Experiment gives K3Na(CrO4)2 (P-3m1) a unit cell of a = 5.86 Å, c = 7.52 Å. Experiments find that Mn4(BeSiO4)3S (P-43n, helvite) has a unit cell of a = 8.29 Å.